Laboratory data

formula, source, hyperfine field [kOe]
"NH4FeF4 (powder, for Fe, 78 K)", measured, 460